Values from experiment

NiTe (P63/mmc, NiAs type) was studied experimentally, and its unit cell equals a = 3.957 Å, c = 5.354 Å.

As measured, Dy2Si2O7 (powder, type E (orthorhombic)) is found to have a unit cell of a = 13.727 Å, b = 5.03 Å, c = 8.205 Å.

In2O3 (film, cubic, Mo-doped, 1 at.% Mo/In in solution) was studied experimentally, and its unit cell equals a = 10.125 Å.

Mg2Al4Si5O18 (α-cordierite) was studied experimentally, and its unit cell equals a = 9.67 Å, b = 17.03 Å, c = 9.35 Å.